[experimental] Zr2Si (298 K): formation enthalpy = -210 kJ/mol
[experimental] (HBO2)3 (orthorhombic): formation enthalpy = -2368 kJ/mol
[experimental] NaNO2 (Imm2, orthorhombic, 298 K): formation enthalpy = -359 kJ/mol
[experimental] FeSi: formation enthalpy = -78 kJ/mol
[experimental] U5O12Cl (orthorhombic, 298.15 K): formation enthalpy = -5854.4 kJ/mol
[experimental] LiAlSiO4 (298 K): formation enthalpy = -2124.2 kJ/mol
[experimental] Ca4Al2(OH)14(H2O)6 (298 K): formation enthalpy = -8318 kJ/mol
[experimental] SrSe (re-evaluated from original calorimetric data, 298.15 K): formation enthalpy = -395.8 kJ/mol
[experimental] Ag2CO3 (298 K): formation enthalpy = -505.9 kJ/mol
[experimental] NiSO4 (298 K): formation enthalpy = -889.1 kJ/mol
[experimental] HfC (fcc): formation enthalpy = -205 kJ/mol
[experimental] CaS (298.15 K): formation enthalpy = -482.7 kJ/mol